Experimental results

Hf(IO3)4 (4f, ionization energy from vacuum level, lower-energy peak, for Hf) | measured | core-level binding energy 25.6 eV